Reported measurements

formula	thermal conductivity (measured) [W/(m K)]
SiO2 (quartz, along c, 366 K)	9.35
(La0.2Ce0.2Nd0.2Sm0.2Eu0.2)PO4 (P21/c, ceramic, monazite, 298 K)	2.08